{"formula": "MoS2 (P63/mmc, 2H1, calculated from cell data)", "source": "experimental", "density [g/cm³]": 5}
{"formula": "Pb2Cu(PO4)(CrO4)(OH) (P21/c, vauquelinite, calculated from X-ray cell)", "source": "experimental", "density [g/cm³]": 6.2}